Laboratory data

Q: What static permittivity has been measured for CdS (P63mc, wurtzite)?
A: 10.2.